Values from experiment

composition, source, formation enthalpy [kcal/mol]
SbF3, measured, -210.6
UGe (298 K), measured, -14.7
Mn(ClO4)2(H2O)6 (298 K), measured, -526
CaSiO3 (298 K), measured, -378.6
MnO (298 K), measured, -90.8
Au2Al (298 K), measured, -25
Co2C (298 K), measured, 4
"Mn(OH)2 (pyrochroite, 298 K)", measured, -167.3